compound, source, Curie temperature [K]
TbCo3FeB, measured, 699
Ni93.0Co0.4V6.4 (polycrystal), measured, 325
Fe84B16 (amorphous), measured, 595
"Fe3Al (Fm-3m, D03, approximate, in D03 state)", measured, 780